Reported measurements

compound & method & unit cell \\
\hline
Er3Ru4Ge13 (Pm-3n, Pr3Rh4Sn13 type) & experiment & a = 8.941 Å \\
NbOI2 (NbOCl2 type) & experiment & a = 15.08 Å, b = 3.923 Å, c = 7.484 Å \\
Sm2Sn2O7 (Fd-3m, pyrochlore) & experiment & a = 10.507 Å \\
CrVF5 (monoclinic, 298 K) & experiment & a = 7.91 Å, b = 7.6 Å, c = 7.63 Å \\
YFe4P12 (Im-3, filled skutterudite) & experiment & a = 7.789 Å \\
MnRh2O4 (Fd-3m, spinel) & experiment & a = 8.613 Å \\
MgZn2 (simple hexagonal, coherent precipitate in aged Mg-5.5Zn) & experiment & a = 5.2 Å, c = 8.5 Å \\
H2O2 (P41212, 110 K) & experiment & a = 4.004 Å, c = 7.832 Å \\